Be(OH)2 was studied experimentally, and its formation enthalpy equals -216.6 kcal/mol.
As measured, HBO2 (II, monoclinic, 298 K) is found to have a formation enthalpy of -190 kcal/mol.
As measured, KCl (298 K) is found to have a formation enthalpy of -104.1 kcal/mol.
PH4Cl (relative to white phosphorus) was studied experimentally, and its formation enthalpy equals -34.7 kcal/mol.
LiF (298 K) was studied experimentally, and its formation enthalpy equals -145.2 kcal/mol.
As measured, W2C (298 K) is found to have a formation enthalpy of -6.3 kcal/mol.
As measured, CsOH (298 K) is found to have a formation enthalpy of -100.3 kcal/mol.
As measured, (NH4)2SO4 (298 K) is found to have a formation enthalpy of -282.2 kcal/mol.
As measured, HgI2 (red, 298 K) is found to have a formation enthalpy of -25.2 kcal/mol.
As measured, CsI (298 K) is found to have a formation enthalpy of -83.9 kcal/mol.
TeCl4 (298 K) was studied experimentally, and its formation enthalpy equals -77.2 kcal/mol.
TaC (298 K) was studied experimentally, and its formation enthalpy equals -34.6 kcal/mol.
As measured, Ta5Si3 (298 K) is found to have a formation enthalpy of -86.7 kcal/mol.
As measured, MgBr2 (298 K) is found to have a formation enthalpy of -123.9 kcal/mol.
As measured, PbBr2 (298 K) is found to have a formation enthalpy of -66.21 kcal/mol.
InSb (298 K) was studied experimentally, and its formation enthalpy equals -7.78 kcal/mol.
NaAlH4 (298 K) was studied experimentally, and its formation enthalpy equals -27 kcal/mol.
Ca3Si2O7(H2O)3 (298 K) was studied experimentally, and its formation enthalpy equals -1143.2 kcal/mol.
NiAl3 (orthorhombic, 298 K) was studied experimentally, and its formation enthalpy equals -36 kcal/mol.
As4O6 (cubic, senarmontite type, 298 K) was studied experimentally, and its formation enthalpy equals -312.8 kcal/mol.
As measured, SrS (NaCl type) is found to have a formation enthalpy of -108.1 kcal/mol.
As measured, Al2O3 (298 K) is found to have a formation enthalpy of -393.3 kcal/mol.
MgH2 (tetragonal) was studied experimentally, and its formation enthalpy equals -18.6 kcal/mol.
As measured, CuBr is found to have a formation enthalpy of -24.98 kcal/mol.
As measured, RbCNS (thiocyanate) is found to have a formation enthalpy of -54 kcal/mol.
MgSO3 (298 K) was studied experimentally, and its formation enthalpy equals -241 kcal/mol.
As measured, FeS (298 K) is found to have a formation enthalpy of -23.7 kcal/mol.
As measured, CoF3 (298 K) is found to have a formation enthalpy of -193.8 kcal/mol.
BaF2 (Fm-3m, fluorite type, 298 K) was studied experimentally, and its formation enthalpy equals -287 kcal/mol.
As measured, LuCl3 (298 K) is found to have a formation enthalpy of -226 kcal/mol.
S (monoclinic, 298.15 K) was studied experimentally, and its formation enthalpy equals 0.071 kcal/mol.
As measured, CrO3 (298 K) is found to have a formation enthalpy of -137.7 kcal/mol.